Another example is Na₂ZnGe₂Se₆, with a forbidden gap of 2.36 eV. The forbidden gap in Ag₆HgSiSe₆ amounts to about 1.0 eV.